{"formula": "Zr (278 K)", "source": "experimental", "resistivity [μΩ cm]": 43.74}
{"formula": "Nb (bcc)", "source": "experimental", "resistivity [μΩ cm]": 14.5}
{"formula": "Hf (hcp)", "source": "experimental", "resistivity [μΩ cm]": 32.4}
{"formula": "NaCo2O4 (in the basal plane, 300 K)", "source": "experimental", "resistivity [μΩ cm]": 200}
{"formula": "W (1273 K)", "source": "experimental", "resistivity [μΩ cm]": 33.24}
{"formula": "Ni0.752Al0.248 (polycrystal, nominal composition, includes residual resistivity 2.86 uohm cm, 300 K)", "source": "experimental", "resistivity [μΩ cm]": 32.7}
{"formula": "Co (ideal, residual resistivity subtracted, 273 K)", "source": "experimental", "resistivity [μΩ cm]": 5.15}
{"formula": "Au (listed as electrical conductivity, near room temperature, 298 K)", "source": "experimental", "resistivity [μΩ cm]": 2.33}
{"formula": "Y (hcp, 293 K)", "source": "experimental", "resistivity [μΩ cm]": 57}
{"formula": "Li0.262Cd0.738 (printed value is electrical conductivity, 323 K)", "source": "experimental", "resistivity [μΩ cm]": 11}
{"formula": "Fe0.512Ni0.488 (50 wt% Ni, soft magnetic alloy)", "source": "experimental", "resistivity [μΩ cm]": 45}
{"formula": "Rh (Fm-3m, fcc (A1), 293 K)", "source": "experimental", "resistivity [μΩ cm]": 4.7}
{"formula": "Fe0.879Si0.121 (6.5 wt% Si)", "source": "experimental", "resistivity [μΩ cm]": 82}
{"formula": "Sm (298 K)", "source": "experimental", "resistivity [μΩ cm]": 92}
{"formula": "Gd (hexagonal, 298 K)", "source": "experimental", "resistivity [μΩ cm]": 131}
{"formula": "Tm", "source": "experimental", "resistivity [μΩ cm]": 67.7}
{"formula": "W40Ru40P20 (amorphous)", "source": "experimental", "resistivity [μΩ cm]": 210}
{"formula": "Pt0.848Ir0.152 (composition converted from weight percent)", "source": "experimental", "resistivity [μΩ cm]": 28.5}
{"formula": "Re (P63/mmc, hcp (A3), 298 K)", "source": "experimental", "resistivity [μΩ cm]": 19.5}
{"formula": "Dy", "source": "experimental", "resistivity [μΩ cm]": 105}
{"formula": "Zr (78.2 K)", "source": "experimental", "resistivity [μΩ cm]": 6.36}
{"formula": "Au (298 K)", "source": "experimental", "resistivity [μΩ cm]": 2.3}
{"formula": "Ga (orthorhombic, along a, 273 K)", "source": "experimental", "resistivity [μΩ cm]": 16.1}
{"formula": "Mo (polycrystal, 573.2 K)", "source": "experimental", "resistivity [μΩ cm]": 12.7}
{"formula": "Ni0.60Fe0.10Co0.30 (demagnetized state, 298 K)", "source": "experimental", "resistivity [μΩ cm]": 18}
{"formula": "Cr (Im-3m, bcc, 298 K)", "source": "experimental", "resistivity [μΩ cm]": 12.7}
{"formula": "Er (polycrystal, residual resistivity subtracted, 150 K)", "source": "experimental", "resistivity [μΩ cm]": 52}
{"formula": "Bi (conductivity, 273 K)", "source": "experimental", "resistivity [μΩ cm]": 108}
{"formula": "ZrB2 (Czochralski crystal, 298 K)", "source": "experimental", "resistivity [μΩ cm]": 13}
{"formula": "Cu0.706Zn0.294 (polycrystal, annealed strip, 293 K)", "source": "experimental", "resistivity [μΩ cm]": 6.17}
{"formula": "WSi2 (film, typical value for silicide formed by annealing at 900-1100 C)", "source": "experimental", "resistivity [μΩ cm]": 31}
{"formula": "TiN (Fm-3m, rock-salt, 298 K)", "source": "experimental", "resistivity [μΩ cm]": 13}